## MgMn2O4 (spinel)
Experimental results
Curie-Weiss temperature: -450 K

## TaS
Experimental results
Curie-Weiss temperature: -690 K